Values from experiment

- ZrSiO (for Zr-Si): bond length (experimental) 2.77 Å
- BaMnO3 (P63mc, α, BaNiO3 type, O(I) site, for Ba-O): bond length (experimental) 2.84 Å